[measured] UCoGe: superconducting temperature = 0.66 K